Values from experiment

[experimental] Os (in the basal plane, 600 K): resistivity = 25.3 μΩ cm
[experimental] Pt0.908Ru0.092 (5 wt% Ru alloy, 293 K): resistivity = 31.5 μΩ cm
[experimental] Fe (ingot iron, commercial purity): resistivity = 10 μΩ cm
[experimental] Al (395 K): resistivity = 3.82 μΩ cm
[experimental] Zr (ideal, residual resistivity subtracted, 273 K): resistivity = 38.6 μΩ cm
[experimental] Mg (P63/mmc, hcp (A3), 273 K): resistivity = 4.31 μΩ cm
[experimental] Ag (conductivity, dc, 298 K): resistivity = 1.62 μΩ cm
[experimental] KC8 (conductivity, stage 1 intercalated graphite, along a, 298 K): resistivity = 9.09 μΩ cm
[experimental] Gd (polycrystal, 273.2 K): resistivity = 126 μΩ cm
[experimental] C16AsF5 (conductivity, in the basal plane, 298 K): resistivity = 4.55 μΩ cm
[experimental] K (273 K): resistivity = 6.62 μΩ cm
[experimental] Pt0.764Ni0.236: resistivity = 27 μΩ cm
[experimental] ZrC (298 K): resistivity = 63 μΩ cm
[experimental] Rh (polycrystal, 78.2 K): resistivity = 0.46 μΩ cm
[experimental] Sn (β, 293.15 K): resistivity = 12 μΩ cm
[experimental] Sc (P63/mmc, α, 298 K): resistivity = 50.5 μΩ cm
[experimental] La (probably mixed fcc and hcp, 300 K): resistivity = 65 μΩ cm
[experimental] Mn (α, approximate value): resistivity = 160 μΩ cm
[experimental] Yb (293 K): resistivity = 26.4 μΩ cm
[experimental] Ta (Im-3m, bcc, 293 K): resistivity = 12.5 μΩ cm
[experimental] Al0.0090Mg0.9910 (400 K): resistivity = 8.03 μΩ cm
[experimental] Cd (printed value is electrical conductivity, 573 K): resistivity = 16.6 μΩ cm
[experimental] In: resistivity = 8.62 μΩ cm
[experimental] ZrN (at liquid-air temperature): resistivity = 3.97 μΩ cm